Values from experiment

[experimental] Ba3(AsO4)2: melting point = 1600 °C
[experimental] FeAl (Pm-3m, B2): melting point = 1330 °C
[experimental] TiClBr3: melting point = 13 °C
[experimental] TiCl3: melting point = 920 °C
[experimental] CoSb: melting point = 1190 °C
[experimental] Hg (rhombohedral): melting point = -39 °C
[experimental] ZrRu2: melting point = 2000 °C
[experimental] Hg (solid): melting point = -40 °C
[experimental] SeO2: melting point = 360 °C
[experimental] La (γ): melting point = 920 °C
[experimental] Sn (β (body-centred tetragonal)): melting point = 232 °C
[experimental] GaBr3: melting point = 123 °C
[experimental] TlCdI3: melting point = 263 °C
[experimental] Li2SiS3 (equilibrium orthorhombic, congruent): melting point = 745 °C
[experimental] H2SeO4(H2O)4: melting point = -52 °C
[experimental] PbTiO3 (congruent): melting point = 1300 °C